Measured properties

| composition | elastic constant C22 [GPa], experimental |
|---|---|
| GdAlO3 (orthorhombic perovskite, orthorhombic axes, Pbnm setting) | 302 |
| Li2SO4(H2O) (monoclinic, 298 K) | 50.6 |
| NaNH4SeO4(H2O)2 (orthorhombic, 293 K) | 33.79 |
| (NH4)2BeF4 (220 K) | 23.07 |
| S (α-S) | 12.68 |
| KAl3Si3O10(OH)2 (muscovite, 298 K) | 178.4 |
| CoSO4(H2O)7 (monoclinic, monoclinic, unique axis along z) | 37.1 |
| FeSO4(H2O)7 (monoclinic, monoclinic, unique axis along z) | 36 |
| Mg1.82Fe0.18SiO4 (olivine, 298 K) | 195.9 |
| Ga | 91.56 |
| KAl2(AlSi3)O10(OH)2 (muscovite) | 180 |
| MgSiO3 (enstatite (orthorhombic pyroxene), 298 K) | 177.9 |
| NaNO2 (294 K) | 55.8 |
| BaSO4 (barite, 308 K) | 75.65 |
| Ba2NaNb5O15 | 247 |
| Al4SiO8 (mullite, rounded value, 298 K) | 235 |
| Mg1.8Fe0.2SiO4 (olivine, natural San Carlos olivine, 298 K) | 196 |
| Mg1.8Fe0.2SiO4 (olivine, 1100 K) | 172.3 |